Laboratory data

Experiments find that Na4B10O17(H2O)7 (at 589 nm, ezcurrite, least principal value) has a refractive index of 1.468.